Reported measurements

composition & method & Knoop hardness [kgf/mm²] \\
\hline
Cd (polycrystal, 100 g load) & experiment & 23 \\
MgAl2O4 (spinel, commercial Raytran material) & experiment & 1640 \\
Al2O3 & experiment & 1370 \\
AlN (load 0.1 kgf) & experiment & 1230 \\
Si3N4 (ceramic, pressureless sintered, 1 kg load) & experiment & 1210 \\
GaAs & experiment & 721 \\
Si3N4 (ceramic, hot-pressed, 0.5 kg load) & experiment & 1610 \\
ZrC (face-centred cubic, 273 K) & experiment & 2000 \\
Re (P63/mmc, hcp, arc-melted button) & experiment & 135 \\
GaSe (hexagonal, layered) & experiment & 7.8 \\